Reported measurements

## Ti0.7242Nb0.2382Zr0.0197Ta0.0066O0.0112 (Im-3m, β (bcc), composition converted from wt%)
Experimental results
bulk modulus: 103.3 GPa

## SiO2 (P42/mnm, rutile, 300 K)
Experimental results
bulk modulus: 298 GPa

## TmTe (Fm-3m)
Experimental results
bulk modulus: 46 GPa

## Fe (298 K)
Experimental results
bulk modulus: 166.71 GPa

## CsI (powder, isothermal)
Experimental results
bulk modulus: 13.5 GPa

## Fe0.96O (Fm-3m, halite)
Experimental results
bulk modulus: 154 GPa

## TiO2 (P42/mnm, rutile, isothermal, K' fixed at 4)
Experimental results
bulk modulus: 222 GPa

## KNbO3 (orthorhombic, isothermal, Murnaghan fit up to 12 GPa, 300 K)
Experimental results
bulk modulus: 143 GPa